ZnGaTe2
Forbidden gap: 1.2 eV

ZnCd4Te5
Forbidden gap: 1.64 eV